According to lab measurements, Co5Ge2.2Nd6 (P-6m2, for Co-Ge) has a bond length of 2.5 Å.